Experimental results

Experiment gives HgTe (F-43m, zincblende) a static permittivity of 20.

Experiment gives LiNbO3 (unclamped (constant stress), along c, 298 K) a static permittivity of 28.6.

Experiment gives Ca0.28Sm0.28Li0.15Nd0.15TiO3 (ceramic, microwave frequency, sintered at 1200 C) a static permittivity of 99.

Experiment gives SiO2 (amorphous, at 300 GHz, partly sample-dependent) a static permittivity of 3.84.

Experiments find that Ge (p-type) has a static permittivity of 16.

Experiments find that Pb(Zr0.54Ti0.46)O3 (ceramic, perovskite, poled, constant stress, along poling axis, 298 K) has a static permittivity of 450.

Experiment gives BaFeF4 (at 100 MHz, along a, 298 K) a static permittivity of 11.

Experiment gives NH4H2PO4 (along c) a static permittivity of 15.7.

Experiment gives Si (static) a static permittivity of 11.7.

Experiment gives Pb(Mg0.2133Nb0.4267Ti0.36)O3 (ceramic, poled ceramic, eps33) a static permittivity of 5100.

Experiment gives PbS (Fm-3m, rock salt, low-frequency) a static permittivity of 170.

Experiments find that MgNb2O6 (ceramic, at 1 kHz) has a static permittivity of 23.